Indium trifluoride has a wider band gap (8.2 eV) than U3F12(H2O) (3.8 eV). Potassium trifluoronickelate (KNiF3) exhibits a band gap of around 6.2 eV. The band gap of zinc fluoride is 7.0 eV. Lead tin tetrafluoride (PbSnF4) is a wide-gap material. Its band gap is 3.5 eV. The valence and conduction bands of cesium fluoride are separated by 9.9 eV.